- TiN (typical microhardness): Vickers hardness (measured) 2000 kgf/mm²
- C (Fd-3m, (001) face, diamond, natural type IIa, 1 kg load, along <110>, 293 K): Vickers hardness (measured) 9300 kgf/mm²
- SiO2 (amorphous, vitreous silica): Vickers hardness (measured) 700 kgf/mm²
- TiN (cubic (fcc)): Vickers hardness (measured) 2100 kgf/mm²
- WC ((1010) face, hexagonal, 50 kg load): Vickers hardness (measured) 1300 kgf/mm²
- SiO2 (amorphous, fused silica): Vickers hardness (measured) 540 kgf/mm²
- Cr3C2 (orthorhombic): Vickers hardness (measured) 1400 kgf/mm²
- WC: Vickers hardness (measured) 2700 kgf/mm²
- Ti0.512Al0.483Cr0.005 (TiAl alloy with 0.5% Cr): Vickers hardness (measured) 300 kgf/mm²
- TiO2 (film, thermally sprayed coating, 3.2% porosity, HV0.05): Vickers hardness (measured) 1100 kgf/mm²
- Cu: Vickers hardness (measured) 30 kgf/mm²
- Ir (Fm-3m, fcc (A1), melted): Vickers hardness (measured) 370 kgf/mm²
- HfN (Fm-3m, NaCl type): Vickers hardness (measured) 2700 kgf/mm²
- Cr3Si (Pm-3n, A15, 298 K): Vickers hardness (measured) 1200 kgf/mm²
- ZrC (fcc metal sublattice): Vickers hardness (measured) 2840 kgf/mm²
- Fe46Cr16Mo20C18 (amorphous, 298 K): Vickers hardness (measured) 1130 kgf/mm²
- Si3N4: Vickers hardness (measured) 2000 kgf/mm²
- Ta0.904Mo0.096 (polycrystal, powder metallurgy wire, annealed at 2600 C): Vickers hardness (measured) 200 kgf/mm²
- U0.5Pu0.5Sn3: Vickers hardness (measured) 150 kgf/mm²
- TiC: Vickers hardness (measured) 2744 kgf/mm²
- Re (P63/mmc, hcp, annealed): Vickers hardness (measured) 170 kgf/mm²
- Pd2Sb (Cmc21, naldrettite, 50 g load): Vickers hardness (measured) 393 kgf/mm²
- Mo2C (P63/mmc, hexagonal close-packed L'3, 100 g load): Vickers hardness (measured) 1630 kgf/mm²
- U (polycrystal, α, fine-grained, 300 K): Vickers hardness (measured) 250 kgf/mm²
- AlN (hexagonal, microhardness): Vickers hardness (measured) 1230 kgf/mm²
- Ag (natural mineral, mean): Vickers hardness (measured) 53 kgf/mm²
- Al0.1CoCrFeNi: Vickers hardness (measured) 100 kgf/mm²
- Pd (99.85% pure): Vickers hardness (measured) 38 kgf/mm²
- Si3N4 (P63/m, (001) face, β, HV 0.025): Vickers hardness (measured) 1326 kgf/mm²
- Ba8Rh2.9Si43.1 (Pm-3n, clathrate-I): Vickers hardness (measured) 728 kgf/mm²
- SiC (ceramic, 2 kgf load, pressure-densified, density 3.18 g/cm3): Vickers hardness (measured) 1969 kgf/mm²
- H2O (polycrystal, ice, glacier ice core, 235 m depth, horizontal section, within grains, 260 K): Vickers hardness (measured) 5 kgf/mm²